composition	defect level above the valence band (measured) [eV]
InP (double donor, +/++ transition, Zn-doped, for P antisite (P on In site))	1.1
ZnTe (acceptor, Zn site, for Li)	0.061
AlN (film, acceptor, for Mg, 10 K)	0.5
CdS (for Cu)	1